Reported measurements

## LiYbF4
Measured results
density: 6.1 g/cm³